Laboratory data

formula	refractive index (experimental)
SiO2 (amorphous, film, at 200 nm)	1.6
Mg (red light)	0.4
CaMgSiO4 (Pnma, at 589 nm, monticellite, greatest principal value)	1.653
SiO2 (quartz, average index, visible light)	1.55
As2Se3 (amorphous, at 1500 nm)	2.78
Fe2O3 (at 671 nm, haematite, along c)	2.78
Al2BeO4 (Pnma, at 589 nm, chrysoberyl, approximate, natural mineral, least principal value)	1.747
C (at 500 nm, diamond, wavelength approximate)	2.43
KHCO3 (at 589 nm, monoclinic)	1.482
SiO2 (amorphous, film, at 632.8 nm, thermally grown at 1000 C)	1.46
Al2Si4O10(OH)2 (at 589 nm, pyrophyllite, middle principal value)	1.589
Au ((110) face, at 1240 nm, electropolished)	0.13
KAl(SeO4)2(H2O)12 (at 589 nm)	1.4801
KMnO4 (at 589 nm, greatest principal value)	1.85
BeSO4(H2O)4 (at 656 nm, in the basal plane)	1.4691
CdS (P63mc, wurtzite)	2.32
HIO3 (at 450 nm, α, least principal value)	1.8798
Be3Al2Si6O18 (at 589 nm, beryl, in the basal plane)	1.583
CaWO4 (at 589 nm, scheelite, along c)	1.9375
Ca3Cu5Si9O26 (C2/c, at 589 nm, liebauite, greatest principal value)	1.734
UO4(H2O)2 (Immm, at 589 nm, metastudtite, greatest principal value)	1.76
Fe3Al2(SiO4)3 (Ia-3d, at 589 nm, garnet, ideal end-member composition)	1.83
CaSO4 (at 589 nm, uniaxial form, in the basal plane)	1.505
Ca0.52Na0.48Al1.52Si2.48O8 (at 589 nm, labradorite, triclinic, greatest principal value)	1.563